formula & method & bond length [Å] \\
\hline
CaSi9Al3ON15 (α'-sialon, average, mixed Si/Al site, for (Si,Al)-N) & experiment & 1.76 \\
Ag2F (P-3m1, anti-CdI2 type, for Ag-Ag) & experiment & 2.814 \\
AgCl (rock salt, for Ag-Cl) & experiment & 2.77 \\
Bi1.2Pb0.8Sr2Y0.6Ca0.4Cu2O8 (Pnna, 2212-type, modulation-free, shortest, mixed Bi/Pb site, to O4, for Bi-O) & experiment & 2.06 \\
Fe3O4 (Fd-3m, magnetite, tetrahedral A site, for Fe-O) & experiment & 1.887 \\
ZnWO4 (P2/c, sanmartinite, 4 long square-planar bonds of compressed ZnO6 octahedron, for Zn-O) & experiment & 2.11 \\
NaNO2 (for N-O, 435 K) & experiment & 1.229 \\
K4(HNPO2)4(H2O)4 (mean over cyclotetraphosphazane ring, for P-N) & experiment & 1.673 \\
Ge0.28Si0.72 (amorphous, hydrogenated alloy (a-Ge-Si:H), for Ge-Ge) & experiment & 2.45 \\
Ca3SiO5 (Cm, M3, average, crystal from clinker, for Si-O) & experiment & 1.595 \\
Nb3SI7 (Pnma, within Nb3 cluster, longer edge, for Nb-Nb) & experiment & 3.05 \\
Zn5(OH)8(NO3)2(H2O)2 (C2/m, within nitrate group, for N-O) & experiment & 1.209 \\